Laboratory data

Nd4Ti9O24 (ceramic, at 8 GHz) by measurement -> static permittivity 37.5
Al2O3 (ceramic, 96% alumina substrate ceramic) by measurement -> static permittivity 9.4
KNO3 (orthorhombic, small-signal, along b, 298 K) by measurement -> static permittivity 5
ZnO (P63mc, wurtzite, along c) by measurement -> static permittivity 8.8
ZnO (P63mc, zincite, unclamped, in the basal plane) by measurement -> static permittivity 8.67
GaAs (cubic -43m, unclamped (constant stress)) by measurement -> static permittivity 12.5
NH4H2PO4 (deuterated (ND4D2PO4), along c, 300 K) by measurement -> static permittivity 24
SiO2 (quartz, microwave frequency, along c) by measurement -> static permittivity 4.644
Ba3Zn0.6Co0.4Nb2O9 (complex perovskite, at microwave frequency) by measurement -> static permittivity 35.6
Ba2NaNb5O15 (orthorhombic, along a) by measurement -> static permittivity 238
SmTiTaO6 (ceramic, microwave frequency) by measurement -> static permittivity 41.8
Hf3N4 (amorphous, film, grown by atomic layer deposition) by measurement -> static permittivity 30
LiF by measurement -> static permittivity 9.2
LiNbO3 (along c) by measurement -> static permittivity 25.5
TiO2 (P42/mnm, rutile, at 1 MHz, in the basal plane, 298 K) by measurement -> static permittivity 89
MgO by measurement -> static permittivity 9.96
SiO2 (amorphous, film, thermally grown oxide, approximate) by measurement -> static permittivity 3.8
MgNb2O6 (5-500 kHz, along c, 298 K) by measurement -> static permittivity 32.4
SiO2 (amorphous, at 10 kHz, 293 K) by measurement -> static permittivity 3.85
CaCO3 (eps33, at 94 GHz, along c, 298 K) by measurement -> static permittivity 8.31
LiNbO3 (trigonal, along c, 298 K) by measurement -> static permittivity 28.7
Ba2La3Ti3TaO15 (ceramic, cation-deficient hexagonal perovskite, approximate, microwave frequency) by measurement -> static permittivity 43
AlN (P63mc, wurtzite, unclamped, low frequency, along c) by measurement -> static permittivity 10.51
Ba8Ta4.48Ti2.4O24 (ceramic, at microwave frequency) by measurement -> static permittivity 34
La2O3 (hexagonal) by measurement -> static permittivity 30
Si0.49C0.51 (amorphous, film, hydrogenated) by measurement -> static permittivity 6.1
RbI (Fm-3m, NaCl structure, 500 Hz to 20 MHz, 300 K) by measurement -> static permittivity 4.93
Ba0.56Sr0.44ZrO3 (ceramic, at 1.6 kHz, 96.5% dense) by measurement -> static permittivity 35.4
GaN (P63mc, wurtzite, directional average) by measurement -> static permittivity 9.8
Na0.5K0.5NbO3 (ceramic, poled, along poling axis, free (constant stress)) by measurement -> static permittivity 290
Al2O3 (ceramic, corundum, at 1 MHz, high-alumina ceramic, not fully dense) by measurement -> static permittivity 9.8
InP (semi-insulating, 77 K) by measurement -> static permittivity 12.2